## GdCu2Si2
Measured results
magnetic order: antiferromagnetic